Experimental results

formula	magnetic order (measured)
In0.96Cr0.04N (film, wurtzite)	ferromagnetic
Ba0.3Nd0.7CoO3 (at low temperature; single-domain clusters in paramagnetic matrix, short-range order)	ferromagnetic
MnAs (pyrrhotite type)	ferromagnetic
Gd2S3	antiferromagnetic
ErCo2Si2	antiferromagnetic
MnAlCu2 (Heusler, ordered)	ferromagnetic
La0.65Ca0.35MnO3 (Pnma, polycrystal, orthorhombic perovskite)	ferromagnetic
GdCo2 (amorphous)	ferrimagnetic
GdBa2Cu3O7 (oxygen content 7-x)	antiferromagnetic
Fe2F5(H2O)7 (powder)	antiferromagnetic
Li0.1Mn0.9Se (rock salt)	antiferromagnetic
Ba5SrRu6O18	antiferromagnetic
Gd2Co17 (R-3m, Th2Zn17 type)	ferrimagnetic
Pr0.7Ca0.3MnO3 (CE-type, charge/orbital ordered ground state)	antiferromagnetic
RbNiF3	ferrimagnetic
Gd4Bi3	ferromagnetic
MnO2 (powder, tetragonal, 20 K)	antiferromagnetic
CeOs2Al10 (Cmcm, YbFe2Al10 type)	antiferromagnetic
Eu0.8Sr0.2S0.5Se0.5	ferromagnetic
UIrGe	antiferromagnetic
NpB2 (polycrystal, hexagonal)	ferromagnetic
BiFeO3 (perovskite, bulk, canted spins with spiral structure)	antiferromagnetic
LuCo4B	ferromagnetic
Ho (low temperature; antiferromagnetic at higher temperature)	ferromagnetic